Laboratory data

Experiments find that CdS0.27Te0.73 (film, direct, co-sputtered film, Tauc plot) has an optical gap of 1.3 eV. Experiments find that TiO2 (I41/amd, powder, anatase, indirect, undoped, calcined at 450 C, diffuse reflectance Tauc plot) has an optical gap of 3.15 eV. Experiments find that As2Se2.5Te0.5 (amorphous, photon energy where absorption coefficient is about 8 cm-1, optical transmission, 298 K) has an optical gap of 1.13 eV. Experiments find that TiO2 (film, Nb-doped (sputtering target Ti 94 wt% Nb 6 wt%), indirect Tauc plot, 28 nm film, spectrophotometry) has an optical gap of 3.53 eV. Experiments find that Bi2MoO6 (indirect-gap Tauc analysis, UV-Vis DRS Tauc plot) has an optical gap of 2.77 eV. Experiment gives Zn0.7Mg0.3O (film, approximate value, optical transmittance, 298 K) an optical gap of 4.1 eV. Experiments find that C (amorphous, film, diamond-like amorphous carbon, pulsed laser-arc, deposited at 80 C, 60% sp3) has an optical gap of 1.4 eV. Experiment gives SnS (Pnma, film, orthorhombic) an optical gap of 1.43 eV. Experiment gives SnO2 (film, anodic passive film on Sn, grown in neutral or acidic solution, photocurrent spectroscopy) an optical gap of 3.5 eV. Experiment gives Ag3SbS3 (film, pyrargite) an optical gap of 2.06 eV. Experiments find that P (monolayer, black phosphorus, orthorhombic, direct, approximate) has an optical gap of 1.73 eV. Experiment gives CdGa2S4 (interpreted as direct; reports disagree, absorption, 298 K) an optical gap of 3.44 eV. Experiment gives C0.9H0.1 (amorphous, film, a-C:H, r.f. plasma from benzene, 1500 V bias, sp3/sp2 1.3) an optical gap of 1.2 eV. Experiments find that Mg0.06Sn0.94O2 (P42/mnm, film, rutile, 200 nm sputtered film, annealed 500 °C in air, Tauc plot) has an optical gap of 4.15 eV. Experiment gives Mg0.56Zn0.44O (film, cubic, direct, on quartz substrate, transmission, 298 K) an optical gap of 5.85 eV. Experiments find that Mg2SiO4 (Pnma, forsterite, onset of absorption, possibly excitonic, band gap may be higher, optical transmission) has an optical gap of 7.5 eV. Experiment gives LiF (transparency cut-off energy, approximate) an optical gap of 11.8 eV. Experiment gives Cu2O (film, direct, thickest film of thickness series (S6), Tauc plot) an optical gap of 1.96 eV. Experiments find that Ga2Te3 (α, 300 K) has an optical gap of 1.22 eV. Experiment gives LiF (table mostly from optical gaps) an optical gap of 12.0 eV. Experiments find that CdSn3Te4 (film, rock salt, direct, optical transmittance) has an optical gap of 0.8 eV. Experiment gives ZnO (film, 6.2e+19 carriers per cm³, n-type, Cl-doped, 4.5 at% Cl, Burstein-Moss shifted, optical spectroscopy) an optical gap of 3.42 eV. Experiment gives As2S3 (amorphous) an optical gap of 2.22 eV. Experiment gives Y2GdSbO7 (Fd-3m, pyrochlore) an optical gap of 2.44 eV. Experiment gives CdS (film, thermally evaporated on PET) an optical gap of 2.41 eV. Experiment gives Tm2O3 (Ia-3, film, C-form, fundamental absorption edge, films 60-400 nm thick, 298 K) an optical gap of 5.25 eV. Experiment gives CdS (film, ILGAR film annealed at 375 C, chlorine-containing as grown) an optical gap of 2.45 eV. Experiment gives RhAs2 (powder, diffuse reflectance, 298 K) an optical gap of 1.15 eV. Experiments find that Al0.1W0.9O2.85 (amorphous, film, metal ratio given, oxygen content from full oxidation) has an optical gap of 3.28 eV. Experiments find that Se (amorphous, liquid quenched, 300 K) has an optical gap of 2.05 eV. Experiment gives C (amorphous, film, sp2-rich a-C, unhydrogenated, 500 W RF power, optical absorption) an optical gap of 0.9 eV. Experiments find that CdS (film, chemical bath deposited) has an optical gap of 2.4 eV.